CuInSe2 (F-43m, zincblende, high-temperature phase) by measurement -> density 5.55 g/cm³
Po (R-3m, β, rhombohedral, 348 K) by measurement -> density 9.47 g/cm³
CuFe2O4 (X-ray density) by measurement -> density 5.42 g/cm³
Ag (native silver) by measurement -> density 10 g/cm³
Al2SiO5 (Pnma, sillimanite, specific gravity of mineral) by measurement -> density 3.24 g/cm³
MgBO2(OH) (szaibelyite) by measurement -> density 2.76 g/cm³
Sb2S3 (black, 298 K) by measurement -> density 4.64 g/cm³
Al5SiN5O2 (12H, calculated from lattice parameters) by measurement -> density 3.37 g/cm³
CsCl (Fm-3m, halite type, high-temperature phase) by measurement -> density 3.23 g/cm³
Ti0.938Mo0.062 (polycrystal, β (cubic), as-cast, 11.78 wt% Mo, possible trace omega phase) by measurement -> density 4.8 g/cm³
Na2Se (283 K) by measurement -> density 2.63 g/cm³
InNdS3 (Pbam, orthorhombic, directly measured density) by measurement -> density 4.98 g/cm³
CaCO3 (R-3c, calcite, from X-ray cell) by measurement -> density 2.7106 g/cm³
Ga2O3 (C2/m, β, Ti-doped) by measurement -> density 5.945 g/cm³
SiO2 (P63/mmc, α-tridymite) by measurement -> density 2.241 g/cm³
Ag (native silver, isometric, specific gravity) by measurement -> density 10.5 g/cm³
ZnSe (300 K) by measurement -> density 5.264 g/cm³
Ag (theoretical density) by measurement -> density 10.5 g/cm³
Pb (bulk metal) by measurement -> density 11.3 g/cm³
NaAl(PO4)F (lacroixite, monoclinic) by measurement -> density 3.29 g/cm³
ZnSiP2 by measurement -> density 3.39 g/cm³
Cd(N3)2 (orthorhombic) by measurement -> density 3.24 g/cm³
PbFCl (P4/nmm, matlockite, calculated from X-ray cell) by measurement -> density 7.13 g/cm³
Cs (given as specific gravity) by measurement -> density 1.873 g/cm³
Mg2Sn (Fm-3m, CaF2 type) by measurement -> density 3.591 g/cm³
Ce (β (hexagonal)) by measurement -> density 6.689 g/cm³
W0.75Re0.25 (polycrystal) by measurement -> density 19.65 g/cm³
C (P63/mmc, graphite, theoretical (X-ray) density) by measurement -> density 2.266 g/cm³
ZnAs2 (P21/c, monoclinic) by measurement -> density 4.94 g/cm³
La3Si2 by measurement -> density 5.633 g/cm³
Ba3Ni2Fe24O41 (Z-type, X-ray density) by measurement -> density 5.35 g/cm³
ZnSe (F-43m, sphalerite) by measurement -> density 5.28 g/cm³